{"formula": "Ba5Bi3 (P63/mcm, Mn5Si3 type, for Ba-Bi)", "source": "measured", "bond length [Å]": 3.48}
{"formula": "UCu2Si2 (I4/mmm, ThCr2Si2 type, for U-Cu)", "source": "measured", "bond length [Å]": 3.189}